AlN (P63mc, wurtzite, along c, 300 K) | lab-measured | static permittivity 9.14